Laboratory data

Q: What magnetic order has been measured for LaVO3 (perovskite, C-type)?
A: antiferromagnetic.

Task: give the experimental result for Mn1.96Ga0.04O3.
Answer: magnetic order antiferromagnetic

Q: What magnetic order has been measured for Ga0.955Mn0.045As (film)?
A: ferromagnetic.

Task: give the experimental result for Fe0.72Pt0.28 (strong itinerant).
Answer: magnetic order ferromagnetic

Task: give the experimental result for Ni0.8Ti0.8Fe0.4O3 (ilmenite).
Answer: magnetic order ferrimagnetic

Task: give the experimental result for MnTa4S8 (2H-type intercalate).
Answer: magnetic order ferromagnetic